When Y2Co14B (16k1 site, for Co, 4.2 K) is measured, the hyperfine field is 15.04 T.
Researchers measured Gd2Fe14B (16k1 site, for Fe, 298 K) and found that its hyperfine field is 28.9 T.
Researchers measured Bi0.8Pb0.2FeO2.9 (R3c, ceramic, rhombohedrally distorted perovskite, majority sextet (88%), Fe3+, for Fe, 298 K) and found that its hyperfine field is 50 T.
Researchers measured Y2Fe14B (4c site, for Fe, 298 K) and found that its hyperfine field is 28.2 T.
Researchers measured CuFeS2 (chalcopyrite, first of two fitted Fe sites, natural sample, for Fe, 110 K) and found that its hyperfine field is 36.5 T.
Researchers measured La0.4Sr0.6Co0.2Fe0.8O3 (perovskite, Fe3+ sextet, for Fe, 77 K) and found that its hyperfine field is 47 T.
When NdNiAl4 (Cmcm, YNiAl4 type, dilute 144Pm impurity, for Pm) is measured, the hyperfine field is 50 T.
Researchers measured CoFe2O4 (Fd-3m, spinel, A site, for Fe) and found that its hyperfine field is 49 T.
Researchers measured Fe1.7Mn1.3Si (A, C sites, for Fe, 4.2 K) and found that its hyperfine field is 6 T.
Researchers measured SrFe10SnZnO19 (powder, hexagonal ferrite, 4f1 tetrahedral site, for Fe, 293 K) and found that its hyperfine field is 46.09 T.
When SmFeO3 (distorted perovskite, for Sm, 1.3 K) is measured, the hyperfine field is 209 T.
When FeOOH (akaganeite (β), sextet with 28% area, for Fe, 4.2 K) is measured, the hyperfine field is 47.9 T.